Laboratory data

As measured, GdVO3 (GdFeO3 type) is found to have a unit cell of a = 5.34 Å, b = 5.62 Å, c = 7.64 Å.
Hf (P63/mmc, α (hcp)) was studied experimentally, and its unit cell equals a = 3.2 Å, c = 5.05 Å.